When Cu0.823Mn0.121Al0.056 (composition converted from wt%) is measured, the resistivity is 43 μΩ cm. When Cu (fcc, 293 K) is measured, the resistivity is 1.7 μΩ cm. When Ni is measured, the resistivity is 7.1 μΩ cm. Researchers measured Sc (average value, zone-refined bar, 295 K) and found that its resistivity is 61 μΩ cm. Researchers measured Ba (99.5% purity, 100 K) and found that its resistivity is 8.8 μΩ cm. When Hf (film, lowest reported thin-film value, 295 K) is measured, the resistivity is 30 μΩ cm. When Cu (conductor-grade copper, 293 K) is measured, the resistivity is 1.8 μΩ cm. When Rb (polycrystal, 80 K) is measured, the resistivity is 2.6 μΩ cm. When Ni0.74Fe0.10Co0.16 (demagnetized state, 298 K) is measured, the resistivity is 23 μΩ cm. Researchers measured Sm (residual resistivity subtracted, 200 K) and found that its resistivity is 82 μΩ cm. When HfC (240 K) is measured, the resistivity is 49 μΩ cm. Researchers measured Cu (pure, 298 K) and found that its resistivity is 1.7 μΩ cm. Researchers measured Mo4O11 (η, monoclinic, along c, 300 K) and found that its resistivity is 240 μΩ cm. When Cs (ideal, residual resistivity subtracted, 273 K) is measured, the resistivity is 18 μΩ cm. When Al (electrical conductivity, high purity, 293 K) is measured, the resistivity is 2.6 μΩ cm. Researchers measured Mg0.991Al0.009 (polycrystal, 300 K) and found that its resistivity is 6.4 μΩ cm.